Measured properties

BiFeO3 (R3c, rhombohedrally distorted perovskite) by measurement -> Néel temperature 645 K
BaTbO3 (R-3m) by measurement -> Néel temperature 36 K
NpCo2 (Fd-3m, cubic Laves phase (MgCu2 type)) by measurement -> Néel temperature 15 K
Fe0.95Co0.05Sn2 by measurement -> Néel temperature 348 K
Ta2Co4O9 (powder) by measurement -> Néel temperature 20.6 K
UOS (P4/nmm, PbFCl type) by measurement -> Néel temperature 56 K
Fe2O3 (hematite) by measurement -> Néel temperature 956 K
NdFeO3 (rare-earth sublattice ordering only) by measurement -> Néel temperature 1.05 K
CeCu2Ge2 by measurement -> Néel temperature 4.15 K
V2O3 (first-order, coincides with metal-insulator and structural transition) by measurement -> Néel temperature 154 K
MnS (F-43m, β, zincblende) by measurement -> Néel temperature 100 K
PrBa2Cu3O6.92 (Pr sublattice ordering) by measurement -> Néel temperature 19 K
MnAs0.97P0.03 by measurement -> Néel temperature 205 K
CePdSn by measurement -> Néel temperature 7 K
CePt3Si (P4mm, tetragonal, long-range magnetic order) by measurement -> Néel temperature 2.2 K
Cr0.97Os0.03 by measurement -> Néel temperature 568 K